| compound | saturation magnetisation [T], experimental |
|---|---|
| Sm1.2Lu1.8Fe5O12 (Ia-3d, film, garnet) | 0.175 |
| Fe52Ni48 | 1.6 |
| Co | 1.822 |
| Fe72Al10Si18 (film, bcc) | 1.1 |